Experimental results

HfO2 (Fm-3m, cubic fluorite) | measured | unit cell a = 5.08 Å
BaO (Fm-3m, NaCl type, 298 K) | measured | unit cell a = 5.539 Å
Mg6Fe2(OH)16CO3(H2O)4.5 (R-3m, pyroaurite) | measured | unit cell a = 6.19 Å, c = 46.54 Å
Hg16Ni6(CO3)12(OH)12(H3O)8(H2O)3 (P63, szymanskiite) | measured | unit cell a = 17.415 Å, c = 6.011 Å